{"formula": "NiSO4(H2O)7 (orthorhombic)", "source": "measured", "density [g/cm³]": 1.96}
{"formula": "CaTm2S4 (Pnma, Yb3S4 type)", "source": "measured", "density [g/cm³]": 5.25}
{"formula": "CaMg(PO4)F (C2/c, isokite, measured specific gravity)", "source": "measured", "density [g/cm³]": 3.29}
{"formula": "Ca2Si2O5(OH)2(H2O) (Fdd2, suolunite, calculated from X-ray cell)", "source": "measured", "density [g/cm³]": 2.69}
{"formula": "NH4Cl (solid, 293 K)", "source": "measured", "density [g/cm³]": 1.5256}
{"formula": "Al (commercial purity, grade L2)", "source": "measured", "density [g/cm³]": 2.7}
{"formula": "Pt3Al", "source": "measured", "density [g/cm³]": 17.453}
{"formula": "MgB3O3(OH)5(H2O)5 (P-1, kurnakovite, measured specific gravity)", "source": "measured", "density [g/cm³]": 1.847}
{"formula": "(NH4)4Sn2S6(H2O)3 (tetragonal, calculated from X-ray cell, 100 K)", "source": "measured", "density [g/cm³]": 2.212}
{"formula": "ReO3 (Pm-3m, D0_9)", "source": "measured", "density [g/cm³]": 7.38}
{"formula": "BaZrSi3O9 (P-6c2, bazirite, calculated from the X-ray unit cell)", "source": "measured", "density [g/cm³]": 3.82}
{"formula": "Mn2(OH)3Cl (Pnma, kempite, from X-ray cell)", "source": "measured", "density [g/cm³]": 2.96}
{"formula": "Cu2SnS3 (cubic, experimental, not X-ray)", "source": "measured", "density [g/cm³]": 4.68}
{"formula": "KAlSi3O8 (orthoclase, mean value for mineral)", "source": "measured", "density [g/cm³]": 2.57}
{"formula": "CuInS2 (I-42d, roquesite, X-ray density)", "source": "measured", "density [g/cm³]": 4.74}
{"formula": "Pt2FeCu (tulameenite)", "source": "measured", "density [g/cm³]": 14.9}